- KBr (300 K): heat capacity (measured) 52 J/(mol K)
- Te (α-Te, 298 K): heat capacity (measured) 26 J/(mol K)
- Sb2S3 (298 K): heat capacity (measured) 121 J/(mol K)
- Zr (mean over 0-100 C, 273 to 373 K): heat capacity (measured) 26 J/(mol K)
- C (diamond, mean over temperature range, 273 to 373 K): heat capacity (measured) 7.3 J/(mol K)
- Ge2Sb2Te5 (film, fcc, 298 K): heat capacity (measured) 211 J/(mol K)
- Dy2O3 (Ia-3, Mn2O3 type, 298 K): heat capacity (measured) 116 J/(mol K)
- Ag2S (298.15 K): heat capacity (measured) 76 J/(mol K)